Reported measurements

(As2O2)(SO4) (As-O-As bridge, shorter of two, for As-O) was studied experimentally, and its bond length equals 1.75 Å.
As measured, LiGaO2 (natural (wurtzite-derived), average of four bonds, experimental crystal structure, for Li-O) is found to have a bond length of 1.976 Å.
As measured, ZrSiO (for Zr-Si) is found to have a bond length of 2.77 Å.
NaZn(OH)3 (P42/mbc, tetragonal, shortest Na-O distance, for Na-O) was studied experimentally, and its bond length equals 2.27 Å.